Measured properties

According to lab measurements, Al (film, at 644 nm, evaporated mirror coating) has a refractive index of 1.12.